Experimental results

By experiment, one obtains for AlPO4 (berlinite (trigonal), 173 K) a unit cell of a = 4.93 Å, c = 10.92 Å.

Measurements on FeAsS (arsenopyrite) yield a unit cell of a = 9.45 Å, b = 5.65 Å, c = 6.55 Å.

By experiment, one obtains for YBi (Fm-3m, NaCl type) a unit cell of a = 6.26 Å.

Measurements on Tl0.4LaSrCu1.6O5 yield a unit cell of a = 3.77 Å, c = 8.86 Å.